Laboratory data

Pb(Zr0.95Ti0.05)O3 (R3c, ceramic, rhombohedral R3c, unpoled, at 1 kHz, doped with about 2% Nb, 298 K) by measurement -> static permittivity 350
SiO2 (amorphous, glass, at 9.4 GHz, 1073 K) by measurement -> static permittivity 3.88
Ta2O5 (amorphous) by measurement -> static permittivity 23
BaTiO3 (trigonal perovskite, approximate, below 100 MHz, 173 to 203 K) by measurement -> static permittivity 500
Pb(Zn0.33333Nb0.66667)0.955Ti0.045O3 (along c, 298 K) by measurement -> static permittivity 5200
MgNb2O6 (at 5-500 kHz, along c, 298 K) by measurement -> static permittivity 32.4
Pb0.91La0.09(Zr0.8Ti0.2)0.9775O3 (ceramic, fired at 1370 C, after 4 kV/mm DC treatment, 298 K) by measurement -> static permittivity 2402
TiO2 by measurement -> static permittivity 80
Si (at high frequency) by measurement -> static permittivity 11.9
Al2O3 (ceramic, over 99% pure, 48-62 Hz) by measurement -> static permittivity 9
Ba0.07K0.45Bi0.47TiO3 (ceramic, perovskite, 298 K) by measurement -> static permittivity 837
Ca0.64La0.36Ti0.64Ga0.36O3 (ceramic, at 8 GHz) by measurement -> static permittivity 46.5